Values from experiment

In the laboratory, CdSe (low frequency) shows a static permittivity of 9.7.
According to lab measurements, Pb(Zn0.0667Nb0.1333Zr0.4Ti0.4)O3 (ceramic, perovskite, sintered at 1000 C, near morphotropic phase boundary) has a static permittivity of 1364.
According to lab measurements, PbZr0.52Ti0.48O3 (film, perovskite, low field 100 V/cm, polycrystalline sol-gel film) has a static permittivity of 1250.
In the laboratory, CdS (hexagonal, constant strain (clamped), along c) shows a static permittivity of 9.53.